Laboratory data

Fe3O4 (Fd-3m, magnetite, to high-pressure magnetite polymorph, approximate, 298 K) | lab-measured | transition pressure 25 GPa
GaSb (ZnS type, to NaCl or NiAs type, coordination 4 to 6) | lab-measured | transition pressure 6.2 GPa
GaP (semiconductor-metal transition, 298 K) | lab-measured | transition pressure 22 GPa
CaO (Fm-3m, B1 (NaCl type), to B2 (CsCl type), approximate, under shock) | lab-measured | transition pressure 70 GPa
KCN (between modifications II and III, 323 K) | lab-measured | transition pressure 2.0261 GPa
CaCO3 (CaCO3-II, to CaCO3-III, 298 K) | lab-measured | transition pressure 2.5 GPa
ZnO (P63mc, wurtzite, to rocksalt, approximate value) | lab-measured | transition pressure 10 GPa
CuCl (tetragonal, to NaCl structure) | lab-measured | transition pressure 8 GPa
Zr (kink in shock Hugoniot, second-order electronic transition, not structural, shock-heated) | lab-measured | transition pressure 53 GPa
HgSe (F-43m, zincblende, to cinnabar structure, onset on pressure increase) | lab-measured | transition pressure 1.15 GPa
NH4Br (solid, 465 K) | lab-measured | transition pressure 0.0588 GPa
KCN (between modifications I and II, 423 K) | lab-measured | transition pressure 0.3923 GPa
S (S-III (body-centered monoclinic, incommensurately modulated), to rhombohedral beta-Po structure, on pressure increase) | lab-measured | transition pressure 162 GPa
Se (to metallic conducting state) | lab-measured | transition pressure 12.5 GPa
AgNO3 (between modifications II and III, 473 K) | lab-measured | transition pressure 3.7265 GPa
KCl (195 K) | lab-measured | transition pressure 2.018 GPa
Si (Si VI, to hcp Si VII) | lab-measured | transition pressure 42 GPa
Se (Se-V, β-Po type, to bcc Se-VI) | lab-measured | transition pressure 140 GPa
Tm (P63/mmc, hcp, to Sm-type) | lab-measured | transition pressure 17 GPa
AmTe (Fm-3m, NaCl type, to CsCl structure) | lab-measured | transition pressure 14.4 GPa
ZnTe (F-43m, zinc blende, to first high-pressure phase, not rock salt) | lab-measured | transition pressure 8.5 GPa
GaN (ZnS type, to NaCl or NiAs type, coordination 4 to 6) | lab-measured | transition pressure 48 GPa
SmS (semiconducting, to metallic state, approximate value) | lab-measured | transition pressure 0.65 GPa
Am (Fm-3m, fcc, to Am(III), structure undetermined in this study, 298 K) | lab-measured | transition pressure 10 GPa